Values from experiment

As measured, ZrO2 (film, 100 nm thick film, 298 K) is found to have a static permittivity of 29. As measured, PbTi0.48Zr0.52O3 (ceramic, poled, constant stress (free), along c) is found to have a static permittivity of 730.